Values from experiment

| compound | melting point [°C], lab-measured |
|---|---|
| Pb2Te3O8 (congruent) | 597 |
| Lu2SiO5 (C2/c, Ce-doped, congruent) | 2150 |
| Ca3Ti2O7 (incongruent) | 1725 |
| NiSi2 (β, incongruent) | 993 |
| Co2As | 950 |
| Ag (99.95% purity, solidus equals liquidus) | 961 |
| MgBr2 (P-3m1, CdI2 type) | 711 |
| Hg (solid, 1807 data) | -39 |
| Fe (commercial ingot iron, typical value) | 1538 |
| N2H4 (solid) | 1.5 |
| K2TeCl2O2 (incongruent) | 728 |
| UCo2 (cubic) | 1180 |
| Na21Mg(SO4)10Cl3 (d'ansite, synthetic) | 595 |
| Se (red) | 144 |
| Ga2Gd3 (incongruent) | 1110 |
| Ti3O (hcp α-Ti(O) solid solution, approximate, melting maximum at 25 at% O) | 1900 |
| Cu2SiS3 (congruent) | 928 |
| PuOF (tetragonal) | 1635 |
| Eu5Ga3 (incongruent) | 607 |
| ZnI2 (approximate) | 446 |
| Ag2SnTe3 | 315 |
| BaS | 2205 |
| Sm | 1080 |
| LiNO3 | 253 |
| CsTaCl6 (table footnote: melts with decomposition) | 548 |
| Cs2MnCl4 | 538 |
| KBO2 | 947 |
| Sm2O2S | 1980 |
| Pt0.747Ir0.253 (solidus) | 1840 |
| Ag8GeS2Se4 (congruent) | 910 |
| NaCa2Mg2V3O12 (Ia-3d, garnet, congruent, approximate) | 1165 |
| FeAs (extrapolated from solidification times) | 1031 |